Reported measurements

composition	cohesive energy (experimental) [kJ/mol]
Ho (enthalpy of atomisation at 298.15 K, 298.15 K)	300.8
C (α-graphite, sublimation enthalpy to C atoms)	715
Rh (enthalpy of atomization at 298 K, 298 K)	577
Ca (standard enthalpy of atomisation from standard state, not 0 K)	178.2